Values from experiment

| composition | bulk modulus [GPa], experimental |
|---|---|
| AlN (4-coordinated) | 194 |
| LiF (Fm-3m, rock salt, adiabatic, Hill average from single-crystal constants, 298 K) | 69.77 |
| Fe3C (cementite, paramagnetic state, from equation-of-state fit) | 194 |
| Ni3V2O8 (powder, kagome staircase, orthorhombic, third-order Birch-Murnaghan fit, hydrostatic data up to 7.6 GPa, 298 K) | 139 |